When Ni14Al9(SO4)6(OH)43(H2O)7 (carrboydite) is measured, the density is 2.5 g/cm³.

Researchers measured NaAlSi3O8 (P-1, albite, natural, Ab 97.0 mol%) and found that its density is 2.6 g/cm³.

When Sm2O3 (monoclinic) is measured, the density is 7.7 g/cm³.

Researchers measured CoAsS (cobaltite, specific gravity) and found that its density is 6.3 g/cm³.

When BaCo2Fe16O27 (W-type, X-ray density) is measured, the density is 5.3 g/cm³.

When CdIn2S4 (F-43m, spinel) is measured, the density is 4.9 g/cm³.

When Ta2AlC is measured, the density is 12 g/cm³.

When ErSnTe2 (orthorhombic, calculated from lattice parameters) is measured, the density is 7.3 g/cm³.

When AlB2 is measured, the density is 3.2 g/cm³.

When Ca2Mn(AsO4)2(H2O)2 (parabrandtite, measured specific gravity) is measured, the density is 3.5 g/cm³.

When CaBr2 (Eu-doped) is measured, the density is 3.4 g/cm³.

Researchers measured MnO(OH)2 (amorphous) and found that its density is 2.6 g/cm³.

When AlSeI (P21/m, monoclinic) is measured, the density is 3.3 g/cm³.